Values from experiment

composition	formation enthalpy (experimental) [kcal/mol]
MnS (amorphous, precipitated, 298 K)	-47.8
CoCl2(H2O)6 (298.15 K)	-505.6